Measured properties

NiSO4(H2O)7 (at 589 nm, middle principal value, 298 K) | measured | refractive index 1.489
Al2SiO4F2 (at 589 nm, topaz, middle principal value) | measured | refractive index 1.6138
MnCl2(H2O)2 (at 589 nm, middle principal value, 298 K) | measured | refractive index 1.613
ZrS2 (at 589 nm, middle principal value) | measured | refractive index 3.14
Ca(VO)(Si4O10)(H2O)4 (Cmc21, at 589 nm, pentagonite, least principal value) | measured | refractive index 1.533
CaMn(CO3)2 (at 589 nm, along c) | measured | refractive index 1.536
TiO2 (film, at 1000 nm, deposited on substrate at 300 C, 298 K) | measured | refractive index 2.27
LiAlSi2O6 (at 589 nm, α-spodumene, native mineral, greatest principal value) | measured | refractive index 1.68
TlCN | measured | refractive index 2.02
Ca5(PO4)3Cl (at 589 nm, apatite, along c) | measured | refractive index 1.665
GaAs (average index) | measured | refractive index 3.63
CaV4O10(H2O)5 (at 589 nm, melanovanadite, middle principal value) | measured | refractive index 1.96
KSCN (Pbcm, at 589 nm, orthorhombic, greatest principal value) | measured | refractive index 1.74
Tl2Fe(SeO4)2(H2O)6 (at 589 nm, middle principal value) | measured | refractive index 1.6514
LiNbO3 (along c) | measured | refractive index 2.188
Mn(ClO4)2(H2O)6 (at 589 nm, least principal value) | measured | refractive index 1.475